Measured properties

- PbF2 (film, near-infrared): refractive index (experimental) 1.71
- KNO3 (at 589 nm, niter, orthorhombic, middle principal value): refractive index (experimental) 1.504
- MgO (Fm-3m, at 589 nm, periclase, average of natural mineral range): refractive index (experimental) 1.74
- Ca2Fe2Si5O14(OH) (P-1, at 589 nm, babingtonite, middle principal value): refractive index (experimental) 1.731